{"formula": "ZnIn2S4 (spinel, prepared at 40 kbar and 670 K, quenched)", "source": "experimental", "density [g/cm³]": 4.7}
{"formula": "WCl2 (298 K)", "source": "experimental", "density [g/cm³]": 5.4}